[measured] (Nb0.9Mo0.1)3Al (Pm-3n, Cr3Si type): superconducting temperature = 11.4 K
[measured] Ti0.7Nb0.3 (approximate, annealed 1 h at 500 C): superconducting temperature = 7 K